| Material | $E_g$ (eV) |
|---|---|
| Na₂Ga₂SiS₆ | 3.93 |
| SnMo₆S₆Se₂ | 0 |
| PbSnS₃ | 1.05 |
| Ag₂HgSnS₄ | 1.38 |